Measured properties

## HgBa2CuO4 (highest reported, optimised composition and doping, nominal formula)
Experimental results
superconducting temperature: 95 K

## Ca4Al2O6Fe2As2 (42622 type, maximum Tc)
Experimental results
superconducting temperature: 28 K

## Mo3Tc (Pm-3n, A15)
Experimental results
superconducting temperature: 13.4 K

## Ru (α)
Experimental results
superconducting temperature: 0.49 K

## Ti0.25Nb0.75 (nominal composition)
Experimental results
superconducting temperature: 9.93 K

## Mo3P (D0e)
Experimental results
superconducting temperature: 5.31 K

## HgBa2CuO4 (Hg-1201, with excess oxygen delta)
Experimental results
superconducting temperature: 94 K

## Ti0.94Mo0.05Al0.01 (α' martensite, as-quenched, modal value of broadened transition)
Experimental results
superconducting temperature: 3.1 K

## UBe13
Experimental results
superconducting temperature: 0.86 K

## La0.05Ce0.25Pr0.35Nd0.35O0.5F0.5BiS2
Experimental results
superconducting temperature: 3.69 K

## Bi2Sr2CaCu2O8 (polycrystal, Bi2212, transition in mixed-phase Bi-Sr-Ca-Cu-O specimen)
Experimental results
superconducting temperature: 80 K

## Zr70Be30 (amorphous, liquid-quenched)
Experimental results
superconducting temperature: 2.8 K

## LaRhSi3 (BaNiSn3 type)
Experimental results
superconducting temperature: 2.7 K

## Tl2Ba2Ca2Cu3O10 (film, Tl(2223), approximate, nearly single-phase epitaxial film on LaAlO3)
Experimental results
superconducting temperature: 120 K

## Ti0.51Zr0.30Nb0.19 (cast, deformed, annealed 0.5 h at 900 C, deformed again)
Experimental results
superconducting temperature: 6.4 K

## U3Ir
Experimental results
superconducting temperature: 1.3 K

## LaRhSi (P213, LaIrSi (ZrOS) type)
Experimental results
superconducting temperature: 4.35 K

## Bi2Sr2CaCu2O8 (Bi-2212, sample used for thermal conductivity)
Experimental results
superconducting temperature: 92 K

## Nb3Ge (Pm-3n, film, A15, onset, sputtered film, highest observed)
Experimental results
superconducting temperature: 23 K

## NbN (Fm-3m, film, B1, CVD on carbon fiber)
Experimental results
superconducting temperature: 16.4 K

## DyNi2B2C (zero field)
Experimental results
superconducting temperature: 6.5 K

## Os2Lu
Experimental results
superconducting temperature: 3.49 K

## NbO (NaCl type with ordered vacancies, composition NbO1.00)
Experimental results
superconducting temperature: 1.61 K

## K3C60
Experimental results
superconducting temperature: 20 K

## N0.73Nb0.95Zr0.05
Experimental results
superconducting temperature: 15.42 K

## K2.75Ba0.25C60 (Fm-3m, fcc)
Experimental results
superconducting temperature: 15 K

## Pd2.2S (tempered)
Experimental results
superconducting temperature: 1.63 K

## HfRuP (P-62m, hexagonal Fe2P type)
Experimental results
superconducting temperature: 13 K

## Bi2Sr2CaCu2O8 (Bi-2212, prepared at 840 C in air)
Experimental results
superconducting temperature: 71.8 K

## Tl2Ca2Ba2Cu3O10 (film, 2223, zero resistivity, film on MgO also containing 2122 phase)
Experimental results
superconducting temperature: 116 K

## HgBa2Ca2Cu3O8 (film, Hg1223, Re-doped, oxygen annealed, on SrTiO3)
Experimental results
superconducting temperature: 133 K

## Nb3Sn (Pm-3n, A15, unirradiated)
Experimental results
superconducting temperature: 17.9 K